As measured, FeSi (fersilicite) is found to have a unit cell of a = 4.48 Å.

Fe2Cr0.96Mn0.04Al (powder, B2 type, disordered, Heusler-type cell, twice the B2 cell edge, 298 K) was studied experimentally, and its unit cell equals a = 5.843 Å.